Values from experiment

Pd(OH)4 | experimental | formation enthalpy -171.1 kcal/mol
HPO3 (291 K) | experimental | formation enthalpy -224.8 kcal/mol